Bi₂Mo₂O₉ is a wide-gap material with a band gap of 3.1 eV.

Barium oxide is a wide-gap material with a band gap of about 4.0 eV.

How wide is the band gap in Bi₂GaNbO₇? It's approximately 2.75 eV.

Cuprous chromite (CuCrO₂) has a 3.2 eV band gap.